Reported measurements

## Sn (zero magnetic field)
Measured results
superconducting temperature: 3.722 K

## LiTi2O4 (Fd-3m, spinel)
Measured results
superconducting temperature: 11 K